{"formula": "Sr4C60 (orthorhombic)", "source": "lab-measured", "superconducting temperature [K]": 4.4}
{"formula": "Ir3La7", "source": "lab-measured", "superconducting temperature [K]": 2.24}
{"formula": "YBa2Cu3O7 (approximate maximum at optimal doping)", "source": "lab-measured", "superconducting temperature [K]": 90}
{"formula": "PuCoGa5 (approximate value)", "source": "lab-measured", "superconducting temperature [K]": 18}
{"formula": "GaV4", "source": "lab-measured", "superconducting temperature [K]": 10.1}
{"formula": "La0.1Ce0.1Pr0.2Nd0.3Sm0.3O0.5F0.5BiS2 (P4/nmm, layered P4/nmm)", "source": "lab-measured", "superconducting temperature [K]": 4.9}
{"formula": "La1.76Sr0.24CuO4 (tetragonal, hole concentration 0.27, prepared in 1 bar O2)", "source": "lab-measured", "superconducting temperature [K]": 28}
{"formula": "BaFe1.25Ru0.75As2", "source": "lab-measured", "superconducting temperature [K]": 20.8}
{"formula": "NbN0.9", "source": "lab-measured", "superconducting temperature [K]": 15.72}
{"formula": "Be", "source": "lab-measured", "superconducting temperature [K]": 0.03}
{"formula": "HoMo6S8 (upper transition, normal again below 0.64 K)", "source": "lab-measured", "superconducting temperature [K]": 1.2}
{"formula": "YBa2Cu3O7 (ceramic, onset of diamagnetic signal, unirradiated)", "source": "lab-measured", "superconducting temperature [K]": 92.5}